[experimental] Ag (approximate, near room temperature, 298 K): thermal conductivity = 406 W/(m K)